Measured properties

formula, source, piezoelectric coefficient d33 [pC/N]
"LiIO3 (α, hexagonal)", experimental, 48.5
"K0.5Na0.5NbO3 (ceramic, orthorhombic, air-fired)", experimental, 80
"Bi0.48Na0.48Ba0.04Ti0.96Zr0.04O3 (ceramic, perovskite, poled)", experimental, 112
LiTaO3 (trigonal 3m), experimental, 8